According to lab measurements, Ba(Sr0.33Ta0.67)O3 (hexagonal ordered perovskite) has a unit cell of a = 5.95 Å, c = 7.47 Å.
In the laboratory, Ni0.493Ti0.234Fe2.273O4 (Fd-3m, polycrystal, spinel, 298 K) shows a unit cell of a = 8.39 Å.
According to lab measurements, Al (calibration standard value) has a unit cell of a = 4.05 Å.
According to lab measurements, Hg (β, tetragonal, 72 K) has a unit cell of a = 3.99 Å.